Experimental results

## GaN (film, wurtzite, E1)
Measured results
zone-centre LO phonon: 741 cm⁻¹

## ZnS (P63mc, wurtzite, 298 K)
Measured results
zone-centre LO phonon: 352 cm⁻¹

## ZnO (P63mc, film, wurtzite, A1, three-layer nanocrystalline film)
Measured results
zone-centre LO phonon: 578 cm⁻¹

## NaBr (Fm-3m, NaCl type)
Measured results
zone-centre LO phonon: 202 cm⁻¹

## PbTe (film)
Measured results
zone-centre LO phonon: 117 cm⁻¹

## CdS0.015Se0.985 (E1, upper of two modes, in the basal plane)
Measured results
zone-centre LO phonon: 272 cm⁻¹

## C (Fd-3m, diamond, TO and LO equal)
Measured results
zone-centre LO phonon: 1330 cm⁻¹

## GaN (Mg-doped)
Measured results
zone-centre LO phonon: 730 cm⁻¹

## Si
Measured results
zone-centre LO phonon: 520 cm⁻¹

## InAs (F-43m, zincblende)
Measured results
zone-centre LO phonon: 240 cm⁻¹

## AlN (P63mc, wurtzite, E1)
Measured results
zone-centre LO phonon: 912 cm⁻¹

## CaO (Fm-3m, NaCl type)
Measured results
zone-centre LO phonon: 557 cm⁻¹

## ZnTe (film, 4.5 K)
Measured results
zone-centre LO phonon: 204 cm⁻¹

## CoO (Fm-3m, NaCl type, 298 K)
Measured results
zone-centre LO phonon: 552 cm⁻¹

## ZnS (film, A1/E1 (LO), not resolved)
Measured results
zone-centre LO phonon: 352 cm⁻¹